{"formula": "K2Bi8Se13 (β, 298 K)", "source": "measured", "thermal conductivity [W/(m K)]": 1.28}
{"formula": "Zn (99.997%, annealed, 100 K)", "source": "measured", "thermal conductivity [W/(m K)]": 140}
{"formula": "BeO (ceramic, corrected to zero porosity, 373 K)", "source": "measured", "thermal conductivity [W/(m K)]": 219.8}
{"formula": "Cu0.169Ni0.831 (composition converted from weight %, 293.15 K)", "source": "measured", "thermal conductivity [W/(m K)]": 25.6}
{"formula": "SrHfO3 (polycrystal, orthorhombic perovskite, corrected to full density, 298 K)", "source": "measured", "thermal conductivity [W/(m K)]": 5.2}
{"formula": "TiO2 (P42/mnm, rutile, in the basal plane, 300 K)", "source": "measured", "thermal conductivity [W/(m K)]": 7.4}
{"formula": "Al2O3 (1873 K)", "source": "measured", "thermal conductivity [W/(m K)]": 6.07}
{"formula": "TaC (298 K)", "source": "measured", "thermal conductivity [W/(m K)]": 32}